Researchers measured NH4F (solid, 298 K) and found that its formation enthalpy is -463.6 kJ/mol. When LuF3 (orthorhombic, 298 K) is measured, the formation enthalpy is -1681.1 kJ/mol. When SmCl3(H2O)6 (monoclinic) is measured, the formation enthalpy is -2873 kJ/mol. When NbC (298 K) is measured, the formation enthalpy is -138.9 kJ/mol.